Values from experiment

## SiC (ceramic, pressureless sintered, 98-99% SiC, <2% porosity, guideline value, 303 to 1773 K)
Measured results
linear thermal expansion coefficient: 4.9 10⁻⁶/K

## LiTaO3 (linear term of polynomial fit, 25 C reference, along a, 298 K)
Measured results
linear thermal expansion coefficient: 16.1 10⁻⁶/K

## CaCO3 (R-3c, calcite, along c, 293 K)
Measured results
linear thermal expansion coefficient: 24.7 10⁻⁶/K

## SiC (F-43m, β)
Measured results
linear thermal expansion coefficient: 4.35 10⁻⁶/K

## CaMg(CO3)2 (dolomite, 293 to 473 K)
Measured results
linear thermal expansion coefficient: 10.3 10⁻⁶/K

## ZnO (P63mc, wurtzite, approximate, along a, 300 K)
Measured results
linear thermal expansion coefficient: 4.7 10⁻⁶/K

## MoSi2 (ceramic, 298 to 1723 K)
Measured results
linear thermal expansion coefficient: 9.48 10⁻⁶/K

## LiB3O5 (smoothed by quadratic fit in temperature, along b, 473 K)
Measured results
linear thermal expansion coefficient: 31.7 10⁻⁶/K

## TiO2 (I41/amd, anatase, along a, 1173 K)
Measured results
linear thermal expansion coefficient: 5.3 10⁻⁶/K

## U3Si2 (P4/mbm, tetragonal, 298 to 1273 K)
Measured results
linear thermal expansion coefficient: 14.85 10⁻⁶/K

## Pu (373 K)
Measured results
linear thermal expansion coefficient: 57.97 10⁻⁶/K

## Pb
Measured results
linear thermal expansion coefficient: 28.28 10⁻⁶/K

## Al2TiO5 (ceramic, small grain size, no microcracking)
Measured results
linear thermal expansion coefficient: 7 10⁻⁶/K

## Bi (in the basal plane, 313 K)
Measured results
linear thermal expansion coefficient: 12.08 10⁻⁶/K

## BaGdCo2O6 (double perovskite, oxygen-deficient (O6-delta), high-temperature range, may include chemical expansion, 773 to 1173 K)
Measured results
linear thermal expansion coefficient: 19 10⁻⁶/K

## KH2AsO4 (KDP type, mean over the temperature range investigated, in the basal plane)
Measured results
linear thermal expansion coefficient: 24.9 10⁻⁶/K

## Cu (approximate, near room temperature, 298 K)
Measured results
linear thermal expansion coefficient: 16.8 10⁻⁶/K

## Sr0.5Hf2(PO4)3 (powder, NZP type, along c, 298 to 1273 K)
Measured results
linear thermal expansion coefficient: 1.67 10⁻⁶/K

## Co (99.2% purity, 293 to 373 K)
Measured results
linear thermal expansion coefficient: 12.5 10⁻⁶/K

## Zr2O(PO4)2 (α, along a)
Measured results
linear thermal expansion coefficient: 1.7 10⁻⁶/K

## Bi (approximate)
Measured results
linear thermal expansion coefficient: 14 10⁻⁶/K

## KH2PO4 (in the basal plane, 223 to 323 K)
Measured results
linear thermal expansion coefficient: 24.9 10⁻⁶/K

## Ca0.15Fe0.85SiO3 (pyroxene, along b, 297 to 773 K)
Measured results
linear thermal expansion coefficient: 13.3 10⁻⁶/K

## ZrC (298 to 1773 K)
Measured results
linear thermal expansion coefficient: 7.06 10⁻⁶/K

## ZrBe13 (mean, 80-1800 F, 300 to 1255 K)
Measured results
linear thermal expansion coefficient: 15.5 10⁻⁶/K

## LaCrO3 (approximate value, 1273 K)
Measured results
linear thermal expansion coefficient: 9 10⁻⁶/K

## Al23O27N5 (Fd-3m, ceramic, spinel (γ-AlON), 298 to 1273 K)
Measured results
linear thermal expansion coefficient: 7 10⁻⁶/K

## CsI (Na-doped)
Measured results
linear thermal expansion coefficient: 54 10⁻⁶/K

## CdS (hexagonal, along c, 298 K)
Measured results
linear thermal expansion coefficient: 3.5 10⁻⁶/K

## La0.8Sr0.2Co0.2Fe0.8O3
Measured results
linear thermal expansion coefficient: 15.4 10⁻⁶/K

## MgO (mean over a temperature range)
Measured results
linear thermal expansion coefficient: 13.5 10⁻⁶/K

## MoSi2 (I4/mmm, C11b)
Measured results
linear thermal expansion coefficient: 8.1 10⁻⁶/K